Values from experiment

## K2SO4 (at 434 nm, orthorhombic, greatest principal value)
Lab-measured results
refractive index: 1.5

## Fe2Al2(UO2)2(PO4)4(SO4)(OH)2(H2O)20 (at 589 nm, coconinoite, greatest principal value)
Lab-measured results
refractive index: 1.6

## As2Se3 (amorphous, at 785 nm)
Lab-measured results
refractive index: 3

## Fe2SiO4 (Pnma, at 589 nm, olivine, middle principal value)
Lab-measured results
refractive index: 1.9

## (NH4)2SiF6 (at 589 nm, cubic)
Lab-measured results
refractive index: 1.4

## SiO2 (at 200.06 nm, quartz, in the basal plane, 291 K)
Lab-measured results
refractive index: 1.6

## Ba2NaNb5O15 (at 1064 nm, principal axis y = a, middle principal value)
Lab-measured results
refractive index: 2.3

## Ca0.95Na0.05Al1.95Si2.05O8 (at 589 nm, anorthite, triclinic, middle principal value)
Lab-measured results
refractive index: 1.6

## GaAs (at 633 nm)
Lab-measured results
refractive index: 3.9

## ZnSiF6(H2O)6 (at 486 nm, along c)
Lab-measured results
refractive index: 1.4

## Ca2UO2(CO3)3(H2O)11 (Aea2, at 589 nm, liebigite, least principal value)
Lab-measured results
refractive index: 1.5

## Al2SiO5 (at 589 nm, andalusite, natural mineral, greatest principal value)
Lab-measured results
refractive index: 1.6

## PbMoO4 (at 589 nm, wulfenite, least principal value)
Lab-measured results
refractive index: 2.3

## HFeO2 (Pnma, at 589 nm, goethite, greatest principal value)
Lab-measured results
refractive index: 2.4

## SiO2 (amorphous, at 404.66 nm, fused silica, 299 K)
Lab-measured results
refractive index: 1.5

## CaCO3 (at 397 nm, aragonite, greatest principal value)
Lab-measured results
refractive index: 1.7

## Tl2Cu(SO4)2(H2O)6 (at 589 nm, least principal value)
Lab-measured results
refractive index: 1.6

## SiO2 (amorphous, at 589 nm, fused quartz, 293 K)
Lab-measured results
refractive index: 1.5

## Mn3O4 (I41/amd, at 589 nm, hausmannite, distorted spinel type, along c)
Lab-measured results
refractive index: 2.1

## Si3N4 (amorphous, film, stoichiometric or near-stoichiometric)
Lab-measured results
refractive index: 2

## NaAlSi3O8 (at 589 nm, high albite, heated natural albite, Ramona, least principal value)
Lab-measured results
refractive index: 1.5

## SiO2 (amorphous, film, typical average for coatings)
Lab-measured results
refractive index: 1.5

## PbTe (film, at 5000 nm)
Lab-measured results
refractive index: 5.6

## GeO2 (film, plasma-grown oxide on Ge)
Lab-measured results
refractive index: 1.7